Measured properties

Pb2P2Se6 (monoclinic) by measurement -> density 6.1 g/cm³